Measured properties

formula & method & elastic constant C23 [GPa] \\
\hline
Si (axes 1 and 2 rotated 45 deg about cubic axis 3; line source at 22.5 deg; low sensitivity) & experiment & 63.6 \\
BaTiO3 (perovskite, ferroelectric, constant electric field, 298 K) & experiment & 114 \\
CaMgSiO4 (monticellite (olivine), 298 K) & experiment & 77 \\
Mg0.8Fe0.2SiO3 (orthorhombic pyroxene, 298 K) & experiment & 49.1 \\